{"formula": "Cu (limit T to 0 K, elastic)", "source": "lab-measured", "Debye temperature [K]": 345}